Laboratory data

formula & method & ordered moment [μB] \\
\hline
PuSb (Fm-3m, NaCl type, ferromagnetic phase, for Pu) & experiment & 0.75 \\
HoBa2Cu3O7 (short-range 2-D order, not saturated, for Ho, 1.6 K) & experiment & 1 \\
CrAs (Pnma, for Cr, 4.2 K) & experiment & 1.7 \\
Nd3Co13B2 (6i site, for Co, 295 K) & experiment & 0.89 \\
FeCo (Pm-3m, ordered CsCl type, approximate, for Co) & experiment & 1.8 \\
Sm2Fe17N3 (R-3m, Th2Zn17 type, rhombohedral, 18f site, for Fe) & experiment & 2 \\
CeCoGe3 (q1 = (0,0,1/2) component only, ground state, for Ce, along c) & experiment & 0.5 \\
Nd2Fe11.96Si2.04B (P42/mnm, 16k2 site, for Fe, 8 K) & experiment & 2 \\
URu2Si2 (approximate saturation moment, for U) & experiment & 0.03 \\
Th2Fe17 (18h site, for Fe, 85 K) & experiment & 1.74 \\
BiCoO3 (P4mm, powder, tetragonal perovskite, for Co, 5 K) & experiment & 3.24 \\
Cr (Im-3m, bcc, maximum of the spin-density wave, bulk, for Cr) & experiment & 0.59 \\
DyBi (Fm-3m, for Dy, 4.2 K) & experiment & 8.7 \\
Ba2FeF6 (I4/mmm, for Fe, 4.2 K) & experiment & 3.46 \\
Mn (α, site III2, noncollinear antiferromagnetic state, Freeman-Watson form factor, for Mn) & experiment & 0.62 \\
GdCo11.5Fe0.5B6 (R-3m, for Gd, 4 K) & experiment & 6.9 \\
TbSe (Fm-3m, for Tb, 4.2 K) & experiment & 7.5 \\
Fe4N (face-centre Fe site, approximate, for Fe) & experiment & 2 \\
DyBa2Cu3O7 (powder, for Dy) & experiment & 7.2 \\
NiFe2O4 (octahedral site, for Ni) & experiment & 2.22 \\
Y2Fe14B (8j2 site, for Fe) & experiment & 2.8 \\
MnAs (P63/mmc, NiAs type, for Mn) & experiment & 3.4 \\
Fe3Al (bcc, CsCl superlattice, Fe II site, for Fe) & experiment & 2.14 \\
Lu2Fe14B (Fe6 site (16k2), for Fe, 77 K) & experiment & 2.4 \\
La0.6Sr0.4FeO2.992 (powder, not quenched, for Fe, 298 K) & experiment & 1.31 \\
Sm (cubic sites, total moment (4f plus conduction), form factor extrapolated to zero angle, for Sm) & experiment & 0.15 \\
ErP (NaCl type, low temperature, for Er) & experiment & 5.7 \\
NpPd3 (cubic, sublattice magnetization, constant up to 45 K, for Np) & experiment & 2 \\
Mn (α, site III2, noncollinear antiferromagnetic state, Freeman-Watson form factor, for Mn) & experiment & 0.48 \\
Er2Fe14BH2.58 (P42/mnm, 16k2 site, for Fe, 25 K) & experiment & 2.2 \\
NaCoF3 (Pnma, for Co, 4.2 K) & experiment & 3.4 \\
FeP (Pnma, Fe II site, for Fe, 4.2 K) & experiment & 0.37 \\